| composition | unit cell, lab-measured |
|---|---|
| U3Si (I4/mcm, D0c) | a = 6.033 Å, c = 8.69 Å |
| Na2Pd3O4 (orthorhombic) | a = 3.041 Å |